Measured properties

C (Fd-3m, diamond, 298 K) | measured | standard entropy 2 J/(mol K)
RbF (Fm-3m, B1, 298.15 K) | measured | standard entropy 80.3 J/(mol K)